Measured properties

- Ga0.79In0.21As (n-type, n = 1e18 to 1e19 cm-3, 300 K): electron mass (measured) 0.06 m_e
- Si (transverse): electron mass (measured) 0.2 m_e
- Si (density-of-states, single valley): electron mass (measured) 0.33 m_e
- In0.53Ga0.47As (density-of-states): electron mass (measured) 0.045 m_e
- InSb (4.6e+13 carriers per cm³, zone centre, 4.2 K): electron mass (measured) 0.01359 m_e
- InP (F-43m, zinc blende): electron mass (measured) 0.079 m_e
- ZnTe (conduction band edge): electron mass (measured) 0.124 m_e
- GaN0.0013As0.9987 (film, 6.4e+18 carriers per cm³, density-of-states, at Fermi level, heavily n-type, 298 K): electron mass (measured) 0.036 m_e
- PbTe (from low-temperature measurements, transverse): electron mass (measured) 0.024 m_e
- InP (cubic): electron mass (measured) 0.08 m_e
- PbS (fcc, transverse): electron mass (measured) 0.08 m_e
- GaAs (F-43m, zincblende, isotropic, Gamma minimum): electron mass (measured) 0.067 m_e
- InP (Γ valley, 298 K): electron mass (measured) 0.077 m_e
- AlSb (conductivity, X minima): electron mass (measured) 0.29 m_e
- GaAs (weighted average over directions): electron mass (measured) 0.067 m_e
- AgCl (band mass without polaron enhancement): electron mass (measured) 0.3 m_e
- PbTe (Fm-3m, rock-salt, band edge, L point, transverse): electron mass (measured) 0.024 m_e
- InSb (80 K): electron mass (measured) 0.0145 m_e
- AlAs (X-point minimum, transverse): electron mass (measured) 0.19 m_e
- InP (F-43m, zincblende, 4 K): electron mass (measured) 0.077 m_e
- AgBr (Fm-3m, NaCl structure, band mass, without polaron correction): electron mass (measured) 0.22 m_e
- InSb (n-type, band-edge mass extrapolated to zero field, 77 K): electron mass (measured) 0.0145 m_e
- Sn (α): electron mass (measured) 0.028 m_e
- CuCl (F-43m, zincblende): electron mass (measured) 0.4 m_e